## BaSnO3 (ceramic, 95% dense, 298 K)
Experimental results
Vickers hardness: 5 GPa

## Hf2PbC (polycrystal)
Experimental results
Vickers hardness: 3.8 GPa

## GaAs ((100) face)
Experimental results
Vickers hardness: 7 GPa

## SiO2 (α)
Experimental results
Vickers hardness: 11 GPa